composition	second-harmonic coefficient (measured) [pm/V]
AgGaSe2 (d36)	27
LiNbO3 (d33)	-27.2
Gd2(MoO4)3 (at 1064 nm, d24)	2.93
ZnO (at 1058 nm, d15)	1.93
RbH2PO4 (at 694.3 nm, d36)	0.41
BaTiO3 (at 1060 nm, d33 (zzz))	-8
CdSe (d33)	36
BaTiO3 (tetragonal (4mm), d33, fundamental 1064 nm where available)	-5.5
HIO3 (at 1064 nm, α, d14)	8.3
LiNbO3 (at 1313 nm, d33, congruent composition)	19.5
NH4H2PO4 (at 694.3 nm, d14)	0.4
InAs (at 1058 nm, d14)	364